Reported measurements

| formula | unit cell, lab-measured |
|---|---|
| Hg0.8V0.2Ba2CuO4.3 (powder, 1201) | a = 3.886 Å, c = 9.338 Å |
| CdS (F-43m, film, cubic (zincblende), chemical bath deposited on ITO, annealed in N2 at 250 C) | a = 5.787 Å |
| TiCu (P4/nmm, γ, B11) | a = 3.107 Å, c = 5.919 Å |
| Dy2SiO5 (monoclinic, unique axis c setting) | c = 6.79 Å |
| C84 (film, fcc fullerite) | a = 15.8 Å |
| KF(HF)2.5 (173 K) | a = 8.315 Å, b = 8.384 Å, c = 10.031 Å |
| Mg5Gd (Fm-3m, β fcc, precipitate in Mg alloy) | a = 22.3 Å |
| Al1.97Cr0.03O3 (R-3c, powder, corundum, natural ruby, sample RI) | a = 4.763 Å, c = 12.999 Å |
| LaNiMg (TiFeSi type) | a = 8.64 Å, b = 13.33 Å, c = 7.45 Å |
| CaFe0.5Ta0.5O3 (monoclinic perovskite) | a = 3.89 Å, b = 3.88 Å, c = 3.89 Å |
| Al2CuMg (S', orthorhombic, precipitate in Al-Li alloys) | a = 4.01 Å, b = 9.25 Å, c = 7.15 Å |
| Sr2FeMoO6 (I4/m, polycrystal, tetragonal double perovskite) | a = 5.57 Å, c = 7.898 Å |